Rh₂Sr is a metal, with no forbidden gap. Rhodium diselenide (Eg = 0.6 eV) is a semiconductor. The forbidden gap of Ta₃Rh is 0 eV, as it is metallic. PRhTa is a metal, with no forbidden gap.